Experimental results

Experiments find that Cr2Te3 (CVD-grown flake 40.3 nm thick) has a Curie temperature of 160 K.
Experiments find that Gd2IC has a Curie temperature of 182 K.
Experiments find that YFe2 (Laves phase) has a Curie temperature of 535 K.
Experiments find that Fe3GeTe2 (monolayer) has a Curie temperature of 130 K.
Experiment gives Fe (monolayer, pseudomorphic Fe(110) monolayer on W(110), Ag-coated) a Curie temperature of 280 K.
Experiment gives Tb0.6Gd0.4Al2 (in a field of 19 kOe) a Curie temperature of 133 K.
Experiment gives CePd2Si (Pnma, Fe3C type) a Curie temperature of 2.3 K.
Experiments find that HoP has a Curie temperature of 5.4 K.
Experiment gives PdPtF6 (R-3, LiSbF6 type) a Curie temperature of 25 K.
Experiments find that ErRh4B4 (reentrant transition from superconducting to ferromagnetic state) has a Curie temperature of 0.9 K.
Experiments find that Gd3Fe5O12 (Ia-3d, garnet, ferrimagnetic Neel temperature) has a Curie temperature of 564 K.
Experiments find that Ca2CrWO6 (P21/c) has a Curie temperature of 161 K.
Experiment gives NiZrF6(H2O)6 (R-3) a Curie temperature of 0.16 K.
Experiments find that SmCo4B has a Curie temperature of 470 K.
Experiments find that Fe3O4 (magnetite, inverse spinel) has a Curie temperature of 840 K.
Experiments find that Mg1.5FeTi0.5O4 (Fd-3m, polycrystal, spinel, quenched from 1200 C) has a Curie temperature of 275 K.
Experiment gives EuH2 a Curie temperature of 17.8 K.
Experiment gives SmCoNi4 (approximate) a Curie temperature of 120 K.
Experiment gives La0.7Sr0.3CoO3 a Curie temperature of 220 K.
Experiment gives Er (transition to conical ferromagnetic structure) a Curie temperature of 20 K.
Experiment gives TbFe11Ti (I4/mmm, ThMn12 type) a Curie temperature of 554 K.
Experiments find that NpOs2 (Laves phase) has a Curie temperature of 7.5 K.
Experiments find that Gd22Tb4Fe74 (amorphous, film) has a Curie temperature of 450 K.
Experiment gives NpAl2 (Fd-3m, cubic Laves phase) a Curie temperature of 55.8 K.